According to lab measurements, PdHg (P4/mmm, at 640 nm, potarite) has a reflectance of 64.5 %. In the laboratory, CaSO4(H2O)2 (at 63000 nm, gypsum, residual-ray band) shows a reflectance of 28.5 %. According to lab measurements, Bi7Te3 (R-3m, at 580 nm, hedleyite, R1 of anisotropic polished section, natural mineral) has a reflectance of 66.6 %. In the laboratory, Fe (at 589.3 nm) shows a reflectance of 59 %. In the laboratory, InSb (at 413.3 nm, calculated from measured dielectric constants) shows a reflectance of 41.6 %. According to lab measurements, Pt7Cu (Fm-3m, at 650 nm, kitagohaite, Ca7Ge type) has a reflectance of 70.1 %. In the laboratory, V7S8 (P3221, at 640 nm, eliopoulosite, extraordinary ray Re' of polished grain, not exactly along c; natural mineral with minor Ni, Fe, Co, Mo) shows a reflectance of 43.8 %. In the laboratory, Cu2Pd3Se4 (P21/c, at 470 nm, jagueite, R2, in air) shows a reflectance of 50.1 %.